Values from experiment

Zr (373 K) | experimental | Young's modulus 95 GPa
Fe (bcc, along [100]) | experimental | Young's modulus 124 GPa
MnO (polycrystal, cubic, 293 K) | experimental | Young's modulus 173 GPa
AlN (ceramic, substrate ceramic) | experimental | Young's modulus 330 GPa
Cu (fcc, derived from single-crystal elastic constants, along [100]) | experimental | Young's modulus 66.7 GPa
FeS2 (Pa-3, pyrite, average value, 298 K) | experimental | Young's modulus 286.8 GPa
Pb (polycrystal, average value) | experimental | Young's modulus 16 GPa
MgAl2O4 (ceramic, sintered, 5% porosity) | experimental | Young's modulus 238 GPa
Al23O27N5 (ceramic, cubic) | experimental | Young's modulus 276 GPa
W (bcc, along [111], 298 K) | experimental | Young's modulus 384.73 GPa
TiAl (P4/mmm, polycrystal, L1_0 (gamma), single-phase, composition off-stoichiometric, as extruded, 873 K) | experimental | Young's modulus 162 GPa
SiC (ceramic, density 3.20 g/cm3) | experimental | Young's modulus 450 GPa